Laboratory data

Si (n-type, with Rh, 300 K) by measurement -> Schottky barrier for electrons 0.72 eV
GaAs ((100) face, n-type, 7 A Se interlayer, with Mn) by measurement -> Schottky barrier for electrons 0.51 eV
Si ((111) face, epitaxial, (sqrt3 x sqrt3) interface, with Pb) by measurement -> Schottky barrier for electrons 0.93 eV
Si (n-type, chemically prepared surface, with W, 300 K) by measurement -> Schottky barrier for electrons 0.65 eV
ZnSe (vacuum cleaved, with Mg, 300 K) by measurement -> Schottky barrier for electrons 0.7 eV
GaAs ((110) face, n-type, air-exposed cleaved surface, unannealed, with Au, I-V) by measurement -> Schottky barrier for electrons 0.83 eV
GaN (n-type, ion sputtered and annealed, with Al) by measurement -> Schottky barrier for electrons 0.9 eV
Hg0.3Cd0.7Te (film, (111) face, n-type, chemically etched surface, with Pd) by measurement -> Schottky barrier for electrons 0.69 eV
Ga2O3 ((010) face, β, with Ni, 300 K) by measurement -> Schottky barrier for electrons 1.5 eV
GaAs (vacuum cleaved, with Ag, 300 K) by measurement -> Schottky barrier for electrons 0.93 eV
CdTe (with Au) by measurement -> Schottky barrier for electrons 0.6 eV
InP ((100) face, n-type, chemically etched surface, with Al, 300 K) by measurement -> Schottky barrier for electrons 0.53 eV